Laboratory data

Ca2Al(OH)7(H2O)3 (hydrocalumite) | measured | monoclinic angle β 111 °
Mn5(VO4)2(OH)4 (reppiaite) | measured | monoclinic angle β 98 °